Values from experiment

compound	density (experimental) [g/cm³]
Al2SiO5 (P-1, kyanite, 293 K)	3.67
Na12K3Ca6Fe3Zr3Si26O73(OH)Cl2 (R3m, davinciite, directly measured)	2.82
ZnIn2Se4 (I-4, defect chalcopyrite, 298 K)	5.36
MnAl6Si4O17(OH)2 (P21/m, davreuxite, calculated from X-ray cell)	3.34
V2O3 (R-3c, karelianite, X-ray density from cell volume)	5.021
ZnS (P63mc, wurtzite, artificial, 0.15% Fe total impurity, 298 K)	4.087
GdFe10Mo2 (I4/mmm, ThMn12 type, theoretical density from lattice constants)	8.5176
VB (orthorhombic)	5.28
Ca2Mn3(PO4)3O2(H2O)3 (C2/c, robertsite, measured specific gravity)	3.13
Fe2O3 (γ, maghemite)	4.88
Al(OH)3 (doyleite)	2.48
ZnS (P63mc, wurtzite, specific gravity)	4
CdTe (F-43m, zinc blende, computed from lattice constant)	5.85
Mn(NO3)2(H2O)4 (P21/c)	2.129
PbWO4 (P21/c, monoclinic)	8.52
Sb2O3 (senarmontite, 298 K)	5.5
TaSi2 (hexagonal, X-ray density)	9.07
K2Mg(CO3)2	2.671
Hg(ReO4)2(H2O)2	5.62
HfC (Fm-3m, NaCl type, X-ray density)	12.67
Na4Zn2Si7O18(H2O)5 (Fdd2, gaultite, measured specific gravity)	2.52
Pd (cubic, 298 K)	12.038
Gd3Fe5O12 (Ia-3d, garnet)	6.46
FeAs1.83 (Pnnm, loellingite)	7.43
NaBa2Nb5O15 (orthorhombic tungsten bronze)	5.4076
ZnO (298 K)	5.6
Al (unreinforced metal)	2.71
Au0.572Ag0.232Cu0.196	15.6
Sn14In10P21.2I8 (tetragonal)	5.521
CuCl (cubic, 298 K)	4.14
Mg (hcp, 293 K)	1.738
Mg6Al2(OH)16CO3(H2O)4 (hydrotalcite, hexagonal, specific gravity of mineral)	2.06